Measured properties

| formula | unit cell, measured |
|---|---|
| Ce2Co7H6 (Ce2Ni7 type) | a = 4.95 Å, c = 29.69 Å |
| MgB2 (polycrystal, from 98% crystalline boron) | a = 3.08 Å, c = 3.52 Å |
| Y3Fe5O12 (Ia-3d, garnet, 298 K) | a = 12.38 Å |
| Cu2HgSnS4 (I-42m, stannite, 300 K) | a = 5.58 Å, c = 10.87 Å |
| Ca10.5(PO4)7 (R3c, powder, whitlockite-type) | a = 10.37 Å, c = 37.2 Å |
| Cu2PbGeS4 (trigonal) | a = 6.13 Å, c = 15.33 Å |
| Ca2Ta2O7 (Fd-3m, pyrochlore) | a = 10.42 Å |
| NiBi (P63/mmc, NiAs type, 55 at% Ni) | a = 4.07 Å, c = 5.34 Å |